Measured properties

formula & method & reflectance [%] \\
\hline
Cu (film, at 2000 nm) & experiment & 99 \\
FeS2 (Pa-3, at 589 nm, pyrite) & experiment & 55 \\
MnO(OH) (P21/c, at 470 nm, manganite, γ, minimum over polarisation) & experiment & 18 \\
FeS2 (pyrite) & experiment & 54 \\